K2Hg3Ge2S8
Bandgap: 2.7 eV

ZnSc2S4
Bandgap: 2.1 eV